Pr2O2Se (P-3m1, hexagonal La2O3 type) | measured | unit cell a = 4.009 Å, c = 7.031 Å
Pr11Hg45 (F-43m, Sm11Cd45 type) | measured | unit cell a = 21.786 Å